Measured properties

Researchers measured AsI3 (298 K) and found that its standard entropy is 213.05 J/(mol K).
When AlF3 (298 K) is measured, the standard entropy is 66 J/(mol K).
When Si (Fd-3m, A4, 298 K) is measured, the standard entropy is 18.72 J/(mol K).
When Fe2TiO4 (ulvospinel, 298.15 K) is measured, the standard entropy is 180.4 J/(mol K).